{"formula": "Tm (antiferromagnetic to paramagnetic transition)", "source": "measured", "Néel temperature [K]": 56}